Values from experiment

| compound | zone-centre TO phonon [meV], measured |
|---|---|
| ZnS (F-43m, zincblende, 300 K) | 34.3 |
| GaAs0.07Sb0.93 (polycrystal, 298 K) | 29.5 |
| ZnS (cubic) | 34.3 |
| Ga0.78In0.22As (film, GaAs-like mode, 300 K) | 32.8 |